The energy gap is 0 eV for Cs2Mo12Se14 and 0 eV for Mo0.5Ru0.5.